Reported measurements

## Re (polycrystal, 1473.2 K)
Measured results
resistivity: 84 μΩ cm

## Pr (P63/mmc, hexagonal (A3), 273 K)
Measured results
resistivity: 71 μΩ cm

## Ni (electrolytic, 293 K)
Measured results
resistivity: 6.8 μΩ cm

## Pd (electrical conductivity, 273 K)
Measured results
resistivity: 10 μΩ cm

## Fe (residual resistivity subtracted, 100 K)
Measured results
resistivity: 1.2 μΩ cm

## Cu0.9946Sn0.0054 (film, 1 wt% Sn, 293 K)
Measured results
resistivity: 2.9 μΩ cm

## Tl (given as conductivity)
Measured results
resistivity: 18 μΩ cm

## Pt (wire, 293 K)
Measured results
resistivity: 10 μΩ cm

## Zn (polycrystal, 573.2 K)
Measured results
resistivity: 13 μΩ cm

## Zr (electrical conductivity)
Measured results
resistivity: 42 μΩ cm

## Mg (P63/mmc, hcp, 273 K)
Measured results
resistivity: 4.2 μΩ cm

## Au0.9112Pd0.0888 (solid solution)
Measured results
resistivity: 5.4 μΩ cm

## In0.50Pb0.50 (298 K)
Measured results
resistivity: 32 μΩ cm

## Fe80B20 (amorphous, electrical conductivity, 298 K)
Measured results
resistivity: 120 μΩ cm

## Fe40Ni38Mo4B18 (amorphous)
Measured results
resistivity: 160 μΩ cm

## Cu (standard cable-conductor value, 293 K)
Measured results
resistivity: 1.7 μΩ cm

## Sn (solid at melting point, 505 K)
Measured results
resistivity: 23 μΩ cm

## Ni (293 K)
Measured results
resistivity: 7.2 μΩ cm

## LaGe (298 K)
Measured results
resistivity: 67 μΩ cm

## Pt0.826Rh0.174 (293 K)
Measured results
resistivity: 19 μΩ cm

## W (2673 K)
Measured results
resistivity: 85 μΩ cm

## NiSi2 (film, approximate; metal on polysilicon, sintered at 900 C)
Measured results
resistivity: 50 μΩ cm

## Pt
Measured results
resistivity: 10 μΩ cm

## Ni (99.98% pure, 293 K)
Measured results
resistivity: 7.5 μΩ cm

## Pu (ideal, residual resistivity subtracted, 80 K)
Measured results
resistivity: 153 μΩ cm

## La0.67Sr0.33MnO3 (ceramic, sintered, includes grain boundary contribution, 300 K)
Measured results
resistivity: 3300 μΩ cm

## Pd (Fm-3m, A1, 273 K)
Measured results
resistivity: 11 μΩ cm

## ZrGe2 (298 K)
Measured results
resistivity: 126 μΩ cm

## Cu (pure, 288 K)
Measured results
resistivity: 1.6 μΩ cm

## Na (273.2 K)
Measured results
resistivity: 4.3 μΩ cm

## Ag0.899Pd0.101 (formula converted from nominal weight percent)
Measured results
resistivity: 5.3 μΩ cm

## TiC (cubic, 298 K)
Measured results
resistivity: 60 μΩ cm